Laboratory data

compound & method & activation energy of diffusion [eV] \\
\hline
ZrSiO4 (zircon, wet conditions, 18O tracer, E/R, for O) & experiment & 2.1785 \\
NaCl (for Na, 873 to 999 K) & experiment & 1.975 \\
GaAs (low zinc concentration, for Zn) & experiment & 3 \\
SmH2.12 (for H) & experiment & 0.38 \\